Reported measurements

TiO2 (amorphous, 298 K) was studied experimentally, and its formation enthalpy equals -879 kJ/mol. Th(SO4)2 (298 K) was studied experimentally, and its formation enthalpy equals -2541 kJ/mol. CaC2 (α, 298 K) was studied experimentally, and its formation enthalpy equals -59.413 kJ/mol. As measured, InN (298 K) is found to have a formation enthalpy of -21 kJ/mol. MgCl2 (298 K) was studied experimentally, and its formation enthalpy equals -642.26 kJ/mol. As measured, TiAl (from fcc Al and alpha-Ti) is found to have a formation enthalpy of -72.4 kJ/mol. Pu2O3 (beta) was studied experimentally, and its formation enthalpy equals -1715.4 kJ/mol. As measured, Pb3O4 (298 K) is found to have a formation enthalpy of -733.5 kJ/mol. As measured, CrF2 (distorted rutile, 298 K) is found to have a formation enthalpy of -758 kJ/mol. InI3 was studied experimentally, and its formation enthalpy equals -239 kJ/mol. K2O4 (298 K) was studied experimentally, and its formation enthalpy equals -561.03 kJ/mol. EuI2 (P2/c, monoclinic, 298.15 K) was studied experimentally, and its formation enthalpy equals -577 kJ/mol.